Si (pure, 300 K) | experimental | electron mobility 0.14 m²/(V s)
HgTe0.2Se0.8 (F-43m, polycrystal, 7.1e+17 carriers per cm³, zincblende, Hall, 293 K) | experimental | electron mobility 1.4 m²/(V s)
GaN (low field) | experimental | electron mobility 0.12 m²/(V s)
InAs0.28Sb0.72 (polycrystal, n-type, 273 K) | experimental | electron mobility 4 m²/(V s)
Ge (pure, lattice-limited, 300 K) | experimental | electron mobility 0.38 m²/(V s)
HgTe0.2Se0.8 (F-43m, polycrystal, 2.4e+17 carriers per cm³, zincblende, Hall, 77 K) | experimental | electron mobility 3.2 m²/(V s)
InP (F-43m, zincblende, highest value, Hall, 300 K) | experimental | electron mobility 0.5 m²/(V s)
InAs (5e+16 carriers per cm³, n-type, 300 K) | experimental | electron mobility 2.2 m²/(V s)
SiC (α, highest reported value, Hall, 300 K) | experimental | electron mobility 0.04 m²/(V s)
SiC (6H, 300 K) | experimental | electron mobility 0.046 m²/(V s)
Bi (along bisectrix, 80 K) | experimental | electron mobility 1.4 m²/(V s)
AlSb (pure, 300 K) | experimental | electron mobility 0.02 m²/(V s)